Sr8Al6Ga10Si30 (Pm-3n, powder, type I clathrate, 298 K) was studied experimentally, and its unit cell equals a = 10.481 Å.